Experimental results

CdCr2S4 (Fd-3m, spinel) by measurement -> saturation moment per atom 0.86 μB
ErAl1.9Ni0.1 by measurement -> saturation moment per atom 2.71 μB
Sr1.9Eu0.1FeMoO6 (Fm-3m, cubic double perovskite, 18.78% Fe/Mo antisite defects, 5 K) by measurement -> saturation moment per atom 0.249 μB
Ni0.7Au0.3 (quenched solid solution, from saturation magnetisation extrapolated to 0 K, 0 K) by measurement -> saturation moment per atom 0.27 μB
Co (Fm-3m, fcc) by measurement -> saturation moment per atom 1.75 μB
GdN (Fm-3m, NaCl type, 0 K) by measurement -> saturation moment per atom 3.3 μB
Gd by measurement -> saturation moment per atom 7.6 μB
Na5Fe2CoF14 (chiolite, 4.2 K) by measurement -> saturation moment per atom 0.197 μB
Y(Co0.87Al0.13)2 by measurement -> saturation moment per atom 0.0244 μB
Co2Cr0.6Fe0.4Al (film, Heusler, epitaxial film) by measurement -> saturation moment per atom 0.875 μB
PrMn2Ge2 (I4/mmm, powder, ThCr2Si2 type, at 20 kOe, 4.2 K) by measurement -> saturation moment per atom 0.78 μB
MnSb (pyrrhotite type, per Mn atom, at 0 K) by measurement -> saturation moment per atom 3.53 μB
Li0.5Fe2.5O4 (spinel) by measurement -> saturation moment per atom 0.371 μB
Pr2Fe14B (300 K) by measurement -> saturation moment per atom 1.82 μB
MnFe2O4 (Fd-3m, polycrystal, spinel, slowly cooled and annealed, inversion 0.05-0.08, 4.2 K) by measurement -> saturation moment per atom 0.659 μB
EuFe4As12 (Im-3, filled skutterudite, at 1 T, 2 K) by measurement -> saturation moment per atom 0.265 μB